Measured properties

Measurements on HoSBr (powder, FeOCl type) yield a unit cell of a = 5.34 Å, b = 4.03 Å, c = 8.09 Å.

By experiment, one obtains for CrOCl (FeOCl type, 78 K) a unit cell of a = 3.852 Å, b = 7.714 Å, c = 3.163 Å.

By experiment, one obtains for GeTe (cubic, 733 K) a unit cell of a = 5.99 Å.

Measurements on BaTiO3 (P4mm, powder, tetragonal, nanocrystalline, calcined at 800 C, 298 K) yield a unit cell of a = 4.006 Å, c = 4.029 Å.

Measurements on InP (F-43m, zincblende) yield a unit cell of a = 5.866 Å.

By experiment, one obtains for BCN (powder, hexagonal, sample 1 of 3) a unit cell of a = 2.506 Å, c = 6.715 Å.

By experiment, one obtains for Cu0.5Fe0.7Rh1.8S4 (Fd-3m, spinel) a unit cell of a = 9.83 Å.

Measurements on Dy0.8Ho0.2Al2 yield a unit cell of a = 7.83 Å.

By experiment, one obtains for CuLaW2O8 (α-LiPrW2O8 type) a unit cell of a = 7.593 Å, b = 8.081 Å, c = 7.27 Å.

Measurements on As (hexagonal) yield a unit cell of a = 3.76 Å, c = 10.548 Å.

By experiment, one obtains for RbUO3 (cubic perovskite) a unit cell of a = 4.323 Å.

Measurements on Sr0.69La0.31F2.31 (Fm-3m, fluorite-type) yield a unit cell of a = 5.849 Å.